Experimental results

## CuInSe2 (I-42d, chalcopyrite, 77 K)
Measured results
spin-orbit splitting of the valence band: 0.23 eV

## CdSe
Measured results
spin-orbit splitting of the valence band: 0.4 eV

## CdS (P63mc, wurtzite)
Measured results
spin-orbit splitting of the valence band: 0.063 eV

## CaS (from exciton doublet at absorption edge)
Measured results
spin-orbit splitting of the valence band: 0.1 eV

## GaP0.4As0.6 (polycrystal, 1e+17 carriers per cm³, 300 K)
Measured results
spin-orbit splitting of the valence band: 0.25 eV

## ZnGeP2 (I-42d, chalcopyrite, 300 K)
Measured results
spin-orbit splitting of the valence band: 0.09 eV

## CuGaSe2 (I-42d, chalcopyrite, from interband transitions, quasi-cubic model)
Measured results
spin-orbit splitting of the valence band: 0.23 eV

## ZnO
Measured results
spin-orbit splitting of the valence band: -0.005 eV